Measured properties

Experiment gives ZnO (film, donor, from donor to valence-band emission, tentative assignment, for Zn interstitial, 10 K) a defect level below the conduction band of 42 meV. Experiments find that Si (acceptor, for Au) has a defect level below the conduction band of 545 meV. Experiments find that ZnO (donor, interstitial, thermal activation energy, tentative assignment, for H) has a defect level below the conduction band of 37 meV. Experiments find that Si (double donor, second donor level (+/++), optical ionization, for Se) has a defect level below the conduction band of 593 meV. Experiment gives Si (double donor, 0/+, for thermal donor I) a defect level below the conduction band of 53 meV. Experiments find that Si (double donor, neutral (0/+), ground state 1s(A1), isolated tetrahedral site, for Se) has a defect level below the conduction band of 307 meV. Experiment gives SiC (P63mc, film, 4H, donor, cubic site, N concentration 3e15 cm-3, for N) a defect level below the conduction band of 102 meV. Experiments find that GaN (donor, from 1s-2p transition at zero field, for Si) has a defect level below the conduction band of 30 meV. Experiments find that ZnO (P63mc, wurtzite, shallow donor, Zn site, for Ga, 4.2 K) has a defect level below the conduction band of 55 meV.